## Ba4.5Sm5Nd3YTi18O54 (ceramic, at about 3 GHz, 298 K)
Lab-measured results
static permittivity: 81.2

## PbCl2 (298 K)
Lab-measured results
static permittivity: 32.2

## Tb3Ga5O12 (Ia-3d, garnet)
Lab-measured results
static permittivity: 12.45

## GaAs (F-43m, zincblende, clamped)
Lab-measured results
static permittivity: 12.3

## Li2Mg3TiO6 (ceramic, rock salt, microwave frequency)
Lab-measured results
static permittivity: 15.2

## LiNbO3 (trigonal, unclamped (constant stress), along c)
Lab-measured results
static permittivity: 30

## La2Be2O5 (along c)
Lab-measured results
static permittivity: 22.6

## NaCl (at 100 Hz, 298 K)
Lab-measured results
static permittivity: 5.9

## BaTiO3 (tetragonal, constant stress, poled multidomain, 90° domain size 60 um, along [111], 298 K)
Lab-measured results
static permittivity: 1959

## Ba2Sr3Nb4O15 (ceramic, microwave frequency)
Lab-measured results
static permittivity: 51

## PbNb2O6 (ceramic, poled ceramic, parallel to poling field, stress-free)
Lab-measured results
static permittivity: 225

## LiNbO3 (clamped, congruent Li/Nb=0.972, in the basal plane)
Lab-measured results
static permittivity: 45.5

## BaTiNb4O13 (ceramic, at 4.7 GHz)
Lab-measured results
static permittivity: 44

## CaWO4 (ceramic, microwave frequency, sintered with Bi-B oxide aid)
Lab-measured results
static permittivity: 8.7

## Si (near-intrinsic, 300 K)
Lab-measured results
static permittivity: 11.7

## Nd0.5Li0.5TiO3 (ceramic, at microwave frequency)
Lab-measured results
static permittivity: 80

## CdF2 (Fm-3m, fluorite)
Lab-measured results
static permittivity: 8.3

## Gd2(MoO4)3 (clamped (constant strain), at 1 kHz, 298 K)
Lab-measured results
static permittivity: 9.5

## Gd2O3
Lab-measured results
static permittivity: 23

## MgTiO3 (ceramic, microwave, about 9 GHz, approximate)
Lab-measured results
static permittivity: 17

## S (polycrystal, cast, aged, static)
Lab-measured results
static permittivity: 3.6

## AlN
Lab-measured results
static permittivity: 9

## Sr8Ce2Ti11O34 (ceramic, microwave frequency)
Lab-measured results
static permittivity: 167

## BaTi0.85Zr0.15O3 (ceramic, at 1 MHz, conventionally sintered at 1400 C)
Lab-measured results
static permittivity: 2300

## DyNbO4 (ceramic, microwave frequency (GHz))
Lab-measured results
static permittivity: 17.8

## Pb(Ni0.3333Nb0.6667)0.5Ti0.345Zr0.155O3 (ceramic, perovskite, constant stress, near morphotropic phase boundary)
Lab-measured results
static permittivity: 7000

## SiO2 (amorphous, fused silica)
Lab-measured results
static permittivity: 3.82

## Bi4Fe2O9 (made by combustion synthesis)
Lab-measured results
static permittivity: 40

## Al23O27N5 (ceramic, γ-AlON, spinel)
Lab-measured results
static permittivity: 9.28

## (Pb0.5Ca0.5)(Fe0.5Ta0.5)O3 (ceramic, at microwave frequencies, sintered at 1250 C)
Lab-measured results
static permittivity: 83

## KAl3Si3O10(OH)2 (muscovite, 298 K)
Lab-measured results
static permittivity: 7.6

## C (Fd-3m, diamond, hundreds of MHz to tens of GHz)
Lab-measured results
static permittivity: 5.7